## Ca3(PO4)2 (ceramic, hexagonal)
Lab-measured results
Young's modulus: 100 GPa

## CoO (before the drop near the Néel temperature)
Lab-measured results
Young's modulus: 170 GPa

## YBa2Cu3O7 (4.2% porosity)
Lab-measured results
Young's modulus: 104 GPa

## Y2Si2O7 (ceramic, γ, indentation modulus, 94% dense, about 7 vol% excess silica)
Lab-measured results
Young's modulus: 165 GPa

## Al (in tension)
Lab-measured results
Young's modulus: 73.1 GPa

## Cu (isotropic, typical value, 298 K)
Lab-measured results
Young's modulus: 124 GPa

## Ge (Fd-3m, diamond, isotropic polycrystal average)
Lab-measured results
Young's modulus: 136 GPa

## MgAl2O4 (spinel)
Lab-measured results
Young's modulus: 284 GPa

## Cr (film)
Lab-measured results
Young's modulus: 318.4 GPa

## CaCO3 (in the basal plane)
Lab-measured results
Young's modulus: 88 GPa

## MgO (along [100])
Lab-measured results
Young's modulus: 247 GPa

## Cd3As2 (polycrystal)
Lab-measured results
Young's modulus: 43.6 GPa

## TiN (ceramic, hot isostatically pressed at 180 MPa, about 99.3% dense)
Lab-measured results
Young's modulus: 465 GPa

## Al2O3 (ruby, ruby, Cr-doped, 298 K)
Lab-measured results
Young's modulus: 373 GPa

## SiO2 (amorphous, fused quartz fiber)
Lab-measured results
Young's modulus: 69 GPa

## KAlSi3O8 (K-feldspar)
Lab-measured results
Young's modulus: 61.9 GPa